Laboratory data

[lab-measured] CaO (cubic): heat of fusion = 79.5 kJ/mol
[lab-measured] S (β): heat of fusion = 1.73 kJ/mol
[lab-measured] Bi: heat of fusion = 11.3 kJ/mol
[lab-measured] Na: heat of fusion = 2.51 kJ/mol
[lab-measured] MnSi: heat of fusion = 59.41 kJ/mol
[lab-measured] Li2TiO3: heat of fusion = 110.7 kJ/mol
[lab-measured] Xe (solid): heat of fusion = 2.295 kJ/mol
[lab-measured] Bi2O3 (cubic): heat of fusion = 16.3 kJ/mol